Values from experiment

- Fe2.44Ti0.56O4 (along [111], 80 K): saturation magnetostriction (lab-measured) 330 10⁻⁶
- Y3Fe5O12 (Ia-3d, garnet, along [111], 196 K): saturation magnetostriction (lab-measured) -3.9 10⁻⁶
- Co0.3Mn0.4Fe2O4 (along [111], 300 K): saturation magnetostriction (lab-measured) 65 10⁻⁶
- Ni89.7Co0.4V9.6 (polycrystal, 90 K): saturation magnetostriction (lab-measured) -1.2 10⁻⁶
- Ni0.6Fe0.4 (polycrystal, composition in %, 298 K): saturation magnetostriction (lab-measured) 25 10⁻⁶
- Ni98.1Co0.5Cr1.1 (polycrystal, 290 K): saturation magnetostriction (lab-measured) -26 10⁻⁶
- Co0.740Fe0.260 (polycrystal, in a field of 112 kA/m): saturation magnetostriction (lab-measured) 114 10⁻⁶
- Fe77Al2.14Ga0.84P8.4C5B4Si2.6 (amorphous): saturation magnetostriction (lab-measured) 38 10⁻⁶
- Fe3Al (Fe3Al-type ordered, annealed, ordered, along [100]): saturation magnetostriction (lab-measured) 90 10⁻⁶
- Ni97.6Co0.5Sn1.4 (polycrystal, 90 K): saturation magnetostriction (lab-measured) -32.5 10⁻⁶
- Mn1.05Fe1.95O4 (Fd-3m, spinel, along [100], 293 K): saturation magnetostriction (lab-measured) -28 10⁻⁶
- Fe0.81Ga0.19 (polycrystal, A2, suction-cast rod, along rod axis): saturation magnetostriction (lab-measured) 50 10⁻⁶
- Co0.8Fe2.2O4 (Fd-3m, spinel, along [111], 293 K): saturation magnetostriction (lab-measured) 120 10⁻⁶
- Fe3O4 (Fd-3m, magnetite, along [111], 298 K): saturation magnetostriction (lab-measured) 72.6 10⁻⁶
- Co0.12Fe2.88O4 (powder, particles in magnetic recording tape): saturation magnetostriction (lab-measured) 7 10⁻⁶
- Bi0.5Ca2.5Fe3.75V1.25O12 (garnet, along [111], 300 K): saturation magnetostriction (lab-measured) -1.2 10⁻⁶
- Er3Fe5O12 (garnet, along [111], 298 K): saturation magnetostriction (lab-measured) -4.9 10⁻⁶
- Ni (along [100], 293 K): saturation magnetostriction (lab-measured) -54 10⁻⁶
- Fe80B20 (amorphous, 298 K): saturation magnetostriction (lab-measured) 30 10⁻⁶
- GdFe2 (polycrystal, value is 3/2 lambda_s, not lambda_s, 298 K): saturation magnetostriction (lab-measured) 59 10⁻⁶
- YCo3 (298 K): saturation magnetostriction (lab-measured) 0.4 10⁻⁶
- Fe49Co49V2: saturation magnetostriction (lab-measured) 70 10⁻⁶
- Fe0.813Ga0.187 (along [100], 298 K): saturation magnetostriction (lab-measured) 263 10⁻⁶
- Ni0.8Fe2.2O4 (Fd-3m, spinel, along [111], 293 K): saturation magnetostriction (lab-measured) -4 10⁻⁶